## Fe72B10Si18 (amorphous)
Measured results
Curie temperature: 705 K

## CdCr2Se3.9 (in 0.9 kOe field, extrapolated from steepest part of magnetization curve)
Measured results
Curie temperature: 138 K

## Ni82Fe18 (film, 100 Å thick)
Measured results
Curie temperature: 805 K

## MnSi (P213, B20, approximate; onset of long-wave spin-spiral order)
Measured results
Curie temperature: 30 K

## YFe2 (Fd-3m, C15 Laves (MgCu2 type))
Measured results
Curie temperature: 550 K

## YTiO3 (Pnma, GdFeO3 type, approximate)
Measured results
Curie temperature: 30 K

## UMn2Ge2
Measured results
Curie temperature: 390 K

## Ga0.97Mn0.03As (film, annealed, 120 nm thick, approximate)
Measured results
Curie temperature: 80 K

## Sn0.95Fe0.05O2 (film, dilute magnetic oxide thin film)
Measured results
Curie temperature: 610 K

## La0.8Ca0.2Mn0.99Fe0.01O3
Measured results
Curie temperature: 205 K

## U3Sn5 (polycrystal, approximate)
Measured results
Curie temperature: 70 K

## Fe7S8
Measured results
Curie temperature: 578 K

## TbOs2
Measured results
Curie temperature: 34 K

## Mn2Mo(CN)7(H2O)9 (P21/c, α)
Measured results
Curie temperature: 51 K

## MnFeP0.5As0.4Si0.1 (on warming, first-order transition, 0.01 T)
Measured results
Curie temperature: 302 K

## Nd0.5Sr0.5MnO3 (Imma, orthorhombic perovskite, at 0.05 T, charge-ordered antiferromagnetic phase forms below about 140 K)
Measured results
Curie temperature: 260 K